{"formula": "(H3O)Rb0.75Cs0.25Cu6Ge2S8 (tetragonal)", "source": "experimental", "unit cell": "a = 10.4 Å, c = 3.73 Å"}
{"formula": "RhPb2 (I4/mcm, CuAl2 type)", "source": "experimental", "unit cell": "c = 5.85 Å"}